Reported measurements

Pd0.5Ag0.5 | lab-measured | density 11.3 g/cm³
Fe2O3 (maghemite) | lab-measured | density 4.9 g/cm³
Pd64Fe16P20 (amorphous, 298 K) | lab-measured | density 10 g/cm³
NiIn2S4 (Fd-3m, spinel) | lab-measured | density 4.794 g/cm³
MnSiO3 (rhodonite) | lab-measured | density 3.727 g/cm³
SbI3 (hexagonal, 290 K) | lab-measured | density 4.917 g/cm³
CdS (P63mc, wurtzite) | lab-measured | density 4.84 g/cm³
ZrB12 | lab-measured | density 3.6 g/cm³
OsAl | lab-measured | density 13.288 g/cm³
MgO (theoretical (fully dense) density) | lab-measured | density 3.585 g/cm³
Zn2AsO4OH (P-1, paradamite, X-ray density from cell) | lab-measured | density 4.67 g/cm³
NaCaB5O9(H2O)5 (P21/c, probertite) | lab-measured | density 2.14 g/cm³
Mg1.92Fe0.08SiO4 (Pnma, olivine) | lab-measured | density 3.275 g/cm³
Al2O3 (given as specific gravity) | lab-measured | density 3.97 g/cm³
K2Ca(CO3)2 (fairchildite) | lab-measured | density 2.45 g/cm³
MnO(OH) (P21/c, manganite, specific gravity) | lab-measured | density 4.3 g/cm³
C60 (Immm, polycrystal, 3D-polymerized body-centred orthorhombic, phase B, quenched from 12 GPa, 770 K) | lab-measured | density 2.4 g/cm³
Al2(PO4)(VO4)(H2O)8 (schoderite) | lab-measured | density 1.95 g/cm³
Ti2InC | lab-measured | density 6.19 g/cm³
VC (film, fcc) | lab-measured | density 5.7 g/cm³
MgAl2O4 (spinel, 298 K) | lab-measured | density 3.63 g/cm³
Ca3Si(CO3)(SO4)(OH)6(H2O)12 (thaumasite, approximate specific gravity, natural mineral) | lab-measured | density 1.9 g/cm³
CrSi | lab-measured | density 5.43 g/cm³
Mo (specific gravity at 60/60 F) | lab-measured | density 10.2 g/cm³
AlF3(H2O)3 (β, 298 K) | lab-measured | density 2.09 g/cm³
CuS (hexagonal, 298 K) | lab-measured | density 4.6 g/cm³
Al (polycrystal, 99.6% commercial purity) | lab-measured | density 2.7 g/cm³
CaF2 | lab-measured | density 3.211 g/cm³
K3Fe(CN)6 (P21/c, monoclinic) | lab-measured | density 1.85 g/cm³
Pb (fcc, 298 K) | lab-measured | density 11.4 g/cm³
Ce3S4 | lab-measured | density 5.3 g/cm³
Cu (initial density of shock-wave sample) | lab-measured | density 8.9 g/cm³